Measured properties

## Si (for Rh)
Lab-measured results
defect level above the valence band: 0.52 eV

## GaAs (acceptor, Cu on Ga site, charge transition -/2- tentatively assigned, for Cu)
Lab-measured results
defect level above the valence band: 0.156 eV

## Ge (acceptor, dilute limit, for Cu)
Lab-measured results
defect level above the valence band: 0.04 eV

## Ge (triple acceptor, (0/-) level, substitutional, for Cu)
Lab-measured results
defect level above the valence band: 0.043 eV

## Si (diamond, acceptor, substitutional, for In)
Lab-measured results
defect level above the valence band: 0.16 eV

## GaN (acceptor, n-type, 2 MeV electron irradiated at 4.2 K, proposed identity, for Ga vacancy)
Lab-measured results
defect level above the valence band: 0.9 eV

## Ge (deep level of multiply occupiable impurity, for Au)
Lab-measured results
defect level above the valence band: 0.05 eV

## GaN (film, acceptor, Cr2+/3+, substitutional Ga site, Cr-implanted epilayer, approximate value, tentative assignment, for Cr)
Lab-measured results
defect level above the valence band: 2 eV

## C (Fd-3m, diamond, acceptor, type IIb, for B)
Lab-measured results
defect level above the valence band: 0.37 eV

## Si (donor, for Fe)
Lab-measured results
defect level above the valence band: 0.4 eV

## GaAs (acceptor, for As vacancy)
Lab-measured results
defect level above the valence band: 0.12 eV

## Si (electron-irradiated, boron-doped pulled crystal, for interstitial-oxygen complex, 21 K)
Lab-measured results
defect level above the valence band: 0.3 eV